## KC36 (stage 3, 298 K)
Measured results
elastic constant C33: 35.3 GPa

## HIO3 (α, constant electric field)
Measured results
elastic constant C33: 42.9 GPa

## TiO2 (rutile)
Measured results
elastic constant C33: 469.9 GPa

## C (graphite, highly oriented pyrolytic graphite)
Measured results
elastic constant C33: 37.1 GPa

## SiO2 (quartz (trigonal), 298 K)
Measured results
elastic constant C33: 105.75 GPa

## Ga (α-Ga)
Measured results
elastic constant C33: 135 GPa

## Mg0.94Fe0.06SiO3 (orthorhombic pyroxene, 298 K)
Measured results
elastic constant C33: 193.9 GPa

## Be (hexagonal, 225 K)
Measured results
elastic constant C33: 340.4 GPa

## NaNH4SeO4(H2O)2 (293 K)
Measured results
elastic constant C33: 20.74 GPa

## NaAl11O17 (beta alumina)
Measured results
elastic constant C33: 230 GPa

## BaSO4 (barite, 298 K)
Measured results
elastic constant C33: 105.48 GPa

## Y (P63/mmc, hcp, 300 K)
Measured results
elastic constant C33: 76.9 GPa

## Mg1.86Fe0.14SiO4 (olivine, 298 K)
Measured results
elastic constant C33: 235.1 GPa

## CoSO4(H2O)7 (monoclinic, monoclinic, unique axis along z)
Measured results
elastic constant C33: 37.8 GPa

## CaMg(SiO3)2 (monoclinic, monoclinic, unique axis along z)
Measured results
elastic constant C33: 175 GPa

## C (P63/mmc, graphite)
Measured results
elastic constant C33: 36.6 GPa

## Hg (trigonal, solid mercury)
Measured results
elastic constant C33: 50.51 GPa

## Co2SiO4 (700 K)
Measured results
elastic constant C33: 220.6 GPa

## Mg (hexagonal, 298 K)
Measured results
elastic constant C33: 61.55 GPa

## Zn (hexagonal, adiabatic, 400 K)
Measured results
elastic constant C33: 61.68 GPa

## Zn (P63/mmc, hcp, adiabatic, 295 K)
Measured results
elastic constant C33: 63.47 GPa

## In (tetragonal)
Measured results
elastic constant C33: 44.9 GPa

## BaSO4 (barite, 298 K)
Measured results
elastic constant C33: 108.4 GPa

## Si3N4 (β, whiskers)
Measured results
elastic constant C33: 600 GPa

## SiO2 (P3121, α-quartz, constant electric field, 298 K)
Measured results
elastic constant C33: 107.1 GPa

## H2O (P63/mmc, ice Ih, adiabatic, 257 K)
Measured results
elastic constant C33: 15.01 GPa

## Na2SO4 (orthorhombic)
Measured results
elastic constant C33: 67 GPa

## Be3Al2Si6O18 (P6/mcc, beryl, sea-green natural crystal, 298 K)
Measured results
elastic constant C33: 265 GPa

## Y (P63/mmc, α, hcp, adiabatic, 300 K)
Measured results
elastic constant C33: 78.7 GPa

## In (I4/mmm, body-centered tetragonal, adiabatic, 298 K)
Measured results
elastic constant C33: 45.2 GPa

## Zn (adiabatic, 298 K)
Measured results
elastic constant C33: 61 GPa

## Ti
Measured results
elastic constant C33: 181 GPa